Values from experiment

Q: What unit cell has been measured for CaCrO4(H2O)2 (β)?
A: a = 16.02 Å, b = 11.39 Å, c = 5.6 Å.

Q: What unit cell has been measured for NaAlO2 (γ, tetragonal, quenched to room temperature)?
A: a = 5.325 Å, c = 7.058 Å.

Q: What unit cell has been measured for GdBiS3 (Sb2S3 type)?
A: a = 11.1 Å, b = 11.24 Å, c = 3.9 Å.

Task: give the experimental result for Al2SiO5 (kyanite).
Answer: unit cell a = 7.12 Å, b = 7.85 Å, c = 5.57 Å

Q: What unit cell has been measured for Cr3Ir (Pm-3n, A15)?
A: a = 4.685 Å.

Task: give the experimental result for ErPrS3 (CeTmS3 type, monoclinic, angle is gamma).
Answer: unit cell a = 11.09 Å, b = 21.42 Å, c = 3.98 Å

Task: give the experimental result for KMg2Al5Si4O18 (polycrystal, cordierite, hexagonal cell, crystallised from glass at 950 C, 2 h, 298 K).
Answer: unit cell a = 9.811 Å, c = 9.47 Å

Q: What unit cell has been measured for CdS (cubic cell)?
A: a = 5.832 Å.

Q: What unit cell has been measured for CsCl (Pm-3m, CsCl structure)?
A: a = 4.108 Å.

Task: give the experimental result for W (Pm-3n, β-W, 298 K).
Answer: unit cell a = 5.046 Å

Task: give the experimental result for Ni3Sn (P63/mmc, Mg3Cd type, LT, annealed at 700 °C, in Ni-P-Sn multiphase sample).
Answer: unit cell c = 4.249 Å

Task: give the experimental result for Na15Pb4 (I-43d, Cu15Si4 type).
Answer: unit cell a = 13.32 Å

Q: What unit cell has been measured for HgNH2Br (cubic)?
A: a = 4.339 Å.

Task: give the experimental result for HBO2 (P-43n, metaborite, cubic).
Answer: unit cell a = 8.89 Å

Task: give the experimental result for Fe3O4 (Fd-3m, H1_1 (spinel), crystal I).
Answer: unit cell a = 8.4 Å

Q: What unit cell has been measured for Na2SiO3?
A: a = 10.48 Å, b = 6.07 Å, c = 4.82 Å.

Q: What unit cell has been measured for FeSe (P63/mmc, beta, NiAs (B8) type, Se-excess solid solution range)?
A: a = 3.644 Å, c = 5.97 Å.

Q: What unit cell has been measured for ZrO2 (tetragonal, primitive tetragonal cell)?
A: a = 3.64 Å, c = 5.27 Å.

Task: give the experimental result for BiI3 (R-3, BiI3 type, rhombohedral, hexagonal axes).
Answer: unit cell a = 7.498 Å, c = 20.68 Å

Task: give the experimental result for V4O9 (orthorhombic, Z=8, 298 K).
Answer: unit cell a = 8.235 Å, b = 10.32 Å, c = 16.47 Å

Task: give the experimental result for EuMnO3 (orthorhombic).
Answer: unit cell c = 7.451 Å

Q: What unit cell has been measured for Yb2O3 (Ia-3, D5_3 (bixbyite type))?
A: a = 10.39 Å.

Q: What unit cell has been measured for KMgF3 (Pm-3m, cubic perovskite)?
A: a = 3.97 Å.

Task: give the experimental result for CeB8O11(OH)5.
Answer: unit cell a = 9.873 Å, b = 14.188 Å, c = 7.961 Å